formula	electron mobility (experimental) [cm²/(V s)]
Si (film, 3.9e+20 carriers per cm³, phosphorus-doped polycrystalline PECVD film, Hall)	30.69
Cd2PbO4 (amorphous, film, 2e+20 carriers per cm³, degenerate n-type, Hall, 298 K)	10
SbSI (approximate value)	50
GaTe (monoclinic)	50
Al0.3Ga0.7As (weak doping limit, 300 K)	1000
PbSe (impurity-free, nondegenerate, Hall, 300 K)	2000
ZnO (film, 1.8e+21 carriers per cm³, Al-doped, sputtered polycrystalline film, c-axis textured, Hall)	8.16
Al0.85Ga0.15As (film, 1.5e+17 carriers per cm³, n-type, Te-doped, LPE, Hall)	389
Hg0.6Cd0.4Te (n-type, 300 K)	3000
GaP (approximate value, 298 K)	150
AgCl (photoelectrons, 298 K)	50
ZnO (film, 3.6e+17 carriers per cm³, n-type, Te-doped, Hall)	69